Reported measurements

[lab-measured] FeTe2 (marcasite): unit cell = b = 6.26 Å, c = 3.85 Å
[lab-measured] NO2NH2: unit cell = a = 7.86 Å, b = 4.79 Å, c = 6.65 Å